{"formula": "K2O(Al2O3)11 (β-alumina)", "source": "measured", "unit cell": "a = 5.596 Å, c = 22.729 Å"}
{"formula": "GeO2 (high germania, α-quartz type)", "source": "measured", "unit cell": "a = 4.987 Å, c = 5.652 Å"}
{"formula": "Li10.2Si0.96Sn0.24P1.8S12 (tetragonal)", "source": "measured", "unit cell": "a = 8.652 Å, c = 12.535 Å"}
{"formula": "ZrCl3 (β-TiCl3 type)", "source": "measured", "unit cell": "c = 6.14 Å"}
{"formula": "Sr0.87Ca0.13Al2Si2O8 (slawsonite)", "source": "measured", "unit cell": "a = 8.888 Å, b = 9.344 Å, c = 8.326 Å"}
{"formula": "Cs3Y2I9 (P63/mmc, Cs3Cr2Cl9 type)", "source": "measured", "unit cell": "a = 8.406 Å, c = 21.28 Å"}
{"formula": "Ca3Al2O6 (Pa-3, cubic)", "source": "measured", "unit cell": "a = 15.263 Å"}
{"formula": "BaFe0.85Y0.15O3 (Pm-3m, powder, cubic perovskite, oxygen-deficient (O3-δ), 298 K)", "source": "measured", "unit cell": "a = 4.104 Å"}
{"formula": "GaSe (P63/mmc, β (GaS type), β assignment uncertain)", "source": "measured", "unit cell": "a = 3.755 Å"}
{"formula": "VSe2 (octahedral, metal-rich sample)", "source": "measured", "unit cell": "a = 3.352 Å, c = 6.104 Å"}
{"formula": "Zn4P6N12S (cubic)", "source": "measured", "unit cell": "a = 8.204 Å"}
{"formula": "BaBi2B2O7 (powder, orthorhombic cell, Z=4)", "source": "measured", "unit cell": "a = 11.818 Å, b = 8.753 Å, c = 7.146 Å"}
{"formula": "Y3TaO7 (Fd-3m, pyrochlore, pyrochlore cell; may be defect fluorite)", "source": "measured", "unit cell": "a = 10.49 Å"}
{"formula": "Au0.754Cd0.246 (α1, ordered tetragonal)", "source": "measured", "unit cell": "a = 4.111 Å, c = 4.132 Å"}
{"formula": "Ru2TiSi (Fm-3m, powder, L2_1)", "source": "measured", "unit cell": "a = 5.96 Å"}
{"formula": "Ca2Nb2O7", "source": "measured", "unit cell": "a = 13.36 Å, b = 5.5 Å, c = 7.7 Å"}
{"formula": "MgSiO3 (perovskite, 300 K)", "source": "measured", "unit cell": "b = 4.933 Å"}
{"formula": "NaNbO3 (lueshite)", "source": "measured", "unit cell": "a = 5.569 Å, b = 15.523 Å, c = 5.505 Å"}
{"formula": "Ni18Bi3AsS16 (arsenohauchecornite, tetragonal)", "source": "measured", "unit cell": "a = 10.271 Å, c = 10.807 Å"}
{"formula": "Sr10(AsO4)6Cl2 (P63/m, apatite)", "source": "measured", "unit cell": "a = 10.12 Å"}
{"formula": "Tl0.5Bi0.15Sr2Ca0.85Cr0.15Cu2O7 (film, 1212, epitaxial on LaAlO3, approximate Tl and Bi content)", "source": "measured", "unit cell": "a = 3.82 Å"}
{"formula": "CePt2In7 (I4/mmm)", "source": "measured", "unit cell": "a = 4.609 Å, c = 21.627 Å"}
{"formula": "Cd3Pb3TeP2O14 (polycrystal, trigonal)", "source": "measured", "unit cell": "a = 8.559 Å, c = 5.459 Å"}
{"formula": "Tl4PbTe3 (tetragonal)", "source": "measured", "unit cell": "a = 8.856 Å"}
{"formula": "Al2CO (P63mc, wurtzite)", "source": "measured", "unit cell": "a = 3.17 Å, c = 5.06 Å"}
{"formula": "Th(WO4)2 (P-3, α, hexagonal)", "source": "measured", "unit cell": "a = 17.61 Å, c = 6.259 Å"}
{"formula": "OsS2 (cubic)", "source": "measured", "unit cell": "a = 5.619 Å"}
{"formula": "Mg2As2O7 (powder, thortveitite type)", "source": "measured", "unit cell": "a = 6.567 Å, b = 8.524 Å, c = 4.739 Å"}
{"formula": "MoO3 (film, orthorhombic, minor phase (8.25%) in 7 at.% Mo-doped In2O3 film)", "source": "measured", "unit cell": "a = 3.94 Å, b = 13.946 Å, c = 3.663 Å"}
{"formula": "EuSO4 (powder)", "source": "measured", "unit cell": "c = 6.871 Å"}
{"formula": "NaBrO3 (P213, cubic)", "source": "measured", "unit cell": "a = 6.703 Å"}
{"formula": "Se (alpha, monoclinic)", "source": "measured", "unit cell": "a = 9.05 Å, b = 9.07 Å, c = 11.61 Å"}